Experimental results

According to lab measurements, Au (polycrystal, 273 to 1173 K) has a linear thermal expansion coefficient of 16.5 10⁻⁶/K.
According to lab measurements, Sn (along c, 293 K) has a linear thermal expansion coefficient of 30 10⁻⁶/K.
According to lab measurements, BaTiO3 (ceramic, 296 K) has a linear thermal expansion coefficient of 10.2 10⁻⁶/K.
According to lab measurements, Mo2C (β, hexagonal L'3) has a linear thermal expansion coefficient of 7.8 10⁻⁶/K.
According to lab measurements, SiC (whiskers) has a linear thermal expansion coefficient of 3.1 10⁻⁶/K.
In the laboratory, Zn (along c, 273 to 523 K) shows a linear thermal expansion coefficient of 56 10⁻⁶/K.
In the laboratory, CuO shows a linear thermal expansion coefficient of 10 10⁻⁶/K.
In the laboratory, SrMo0.9Cr0.1O3 (perovskite, oxygen-deficient, in air, 573 to 1123 K) shows a linear thermal expansion coefficient of 10.9 10⁻⁶/K.
According to lab measurements, UO2 (mean) has a linear thermal expansion coefficient of 10 10⁻⁶/K.
In the laboratory, Mn3Zn0.5Ge0.5N (antiperovskite, within negative-expansion window at magnetic transition) shows a linear thermal expansion coefficient of -7.2 10⁻⁶/K.
According to lab measurements, LiI (123 K) has a linear thermal expansion coefficient of 43.8 10⁻⁶/K.
According to lab measurements, Al2O3 (ceramic, 99.9% pure, translucent, 298 to 473 K) has a linear thermal expansion coefficient of 6.5 10⁻⁶/K.